Experimental results

- Si (self-diffusion, for Si): activation energy of diffusion (lab-measured) 5.1 eV
- SiO2 (amorphous, film, ion implanted, N2, for As): activation energy of diffusion (lab-measured) 4.7 eV
- Pt (for Au): activation energy of diffusion (lab-measured) 2.6118 eV
- Si (intrinsic conditions, for P): activation energy of diffusion (lab-measured) 3.69 eV
- Pd0.47Cu0.53 (bcc, for H): activation energy of diffusion (lab-measured) 0.035 eV
- Si (enhanced effective diffusion, high P concentration, 50 wt% P2O5 spin-on source, for P, 1273 to 1473 K): activation energy of diffusion (lab-measured) 1.8 eV
- Si (for Tl): activation energy of diffusion (lab-measured) 3.7 eV
- Ag (at 0.82-0.98 of melting point, for Pd): activation energy of diffusion (lab-measured) 2.46 eV